Experimental results

CuCl (printed as n_e) by measurement -> refractive index 1.97
CsClO4 (orthorhombic, least principal value) by measurement -> refractive index 1.4752